Ni2Mn1.4In0.4Si0.2 (at 5 T, martensitic state, 5 K) | measured | saturation moment per atom 0.42 μB